Reported measurements

Experiments find that KCl (Fm-3m) has a shear modulus of 8.5 GPa.
Experiment gives FeS2 (pyrite, 298 K) a shear modulus of 125.7 GPa.